In the laboratory, Al2O3 (polycrystal, α, slurry-spun continuous fiber, >99% alumina) shows a Young's modulus of 390 GPa.

According to lab measurements, Fe (α, bcc) has a Young's modulus of 215 GPa.